Reported measurements

Experiment gives KFe1.5Se2 (122 structure, rhombic Fe-vacancy order, approximate; stripe order, phase in semiconducting K0.85Fe1.54Se2, for Fe) an ordered moment of 2.8 μB.
Experiment gives K2NiF4 (K2NiF4 type, for Ni) an ordered moment of 2 μB.
Experiment gives CsVBr3 (P63/mmc, CsNiCl3 type, extrapolated to 0 K, for V) an ordered moment of 1.8 μB.
Experiment gives KFeSe2 (C2/c, moment perpendicular to chain, for Fe) an ordered moment of 3 μB.
Experiment gives Y2Fe12.13Si1.87B (P42/mnm, 4e site, for Fe, 8 K) an ordered moment of 1.9 μB.
Experiments find that Mn3.4Ge (I4/mmm, tetragonal Al3Ti type, first Mn sublattice, for Mn) has an ordered moment of 1.9 μB.
Experiments find that FeMnAs (for Fe) has an ordered moment of 0.2 μB.
Experiment gives ErCrO3 (for Er, 4.2 K) an ordered moment of 5.2 μB.
Experiment gives URu2Si2 (I4/mmm, ThCr2Si2 type, for U, along c) an ordered moment of 0.04 μB.
Experiments find that Fe (Fm-3m, γ (fcc), antiferromagnetic state, for Fe) has an ordered moment of 0.5 μB.
Experiments find that VPt3 (atomically ordered, for V, 1.7 K) has an ordered moment of 1 μB.
Experiment gives Ni3Fe (Pm-3m, Cu3Au type, ordered state, for Fe) an ordered moment of 2.99 μB.
Experiment gives MnGeO3 (Pbca, orthorhombic, Mn I site, for Mn, 1.1 K) an ordered moment of 4.37 μB.
Experiment gives CeB6 (Pm-3m, CaB6 type, for Ce, 1.3 K) an ordered moment of 0.7 μB.
Experiments find that NpCo2 (Fd-3m, cubic Laves phase (MgCu2 type), for Np) has an ordered moment of 0.5 μB.
Experiment gives NaNiF3 (perovskite, for Ni) an ordered moment of 2.2 μB.
Experiment gives NdCo2.5Fe1.5B (1a site, for Nd, 2 K) an ordered moment of 2.3 μB.
Experiments find that Fe (for Fe) has an ordered moment of 2.2 μB.
Experiment gives TbCo2B2 (for Tb, along a, 1.5 K) an ordered moment of 8.5 μB.
Experiment gives GdB4 (P4/mbm, low temperature, 11B-enriched, for Gd) an ordered moment of 7.14 μB.
Experiment gives YBa2Fe3O8 (P4/mmm, for Fe, 10 K) an ordered moment of 3.8 μB.
Experiments find that Rb2MnCl4 (I4/mmm, tetragonal, for Mn, 4.2 K) has an ordered moment of 4.4 μB.
Experiments find that Tm (P63/mmc, hcp, for Tm) has an ordered moment of 7 μB.
Experiment gives CeRu2Al10 (Cmcm, YbFe2Al10 type, antiferromagnetic ordered moment, for Ce) an ordered moment of 0.34 μB.
Experiment gives Mn4N (corner site, for Mn, 77 K) an ordered moment of 3.85 μB.
Experiment gives FePd3 (Pm-3m, Cu3Au type, for Fe) an ordered moment of 2.7 μB.
Experiment gives ErFeO3 (powder, orthorhombic distorted perovskite, for Er, along [001], 1.25 K) an ordered moment of 5.8 μB.
Experiment gives CeCu2Si2 (A-type, slightly Cu-deficient; incommensurate spin-density-wave order; approximate, for Ce) an ordered moment of 0.1 μB.
Experiment gives URu2Si2 (tetragonal, for U, along c) an ordered moment of 0.03 μB.
Experiments find that LuNiO3 (P21/c, monoclinic P21/n, smaller-moment Ni site, charge-ordered, for Ni) has an ordered moment of 0.7 μB.
Experiment gives Mn (I-43m, α, approximate average per atom, for Mn) an ordered moment of 0.5 μB.
Experiments find that URu2Si2 (body-centred tetragonal, for U, along c) has an ordered moment of 0.03 μB.